According to lab measurements, Al2TiO5 (orthorhombic) has a melting point of 1860 °C.